For OsP4, $E_g$ = 0.4 eV.

LaOs4P12 has no forbidden gap: it is a metal.

What is the forbidden gap of B2LuOs? It has none, as it is a metal.

OsZr is metallic, so its forbidden gap is 0 eV.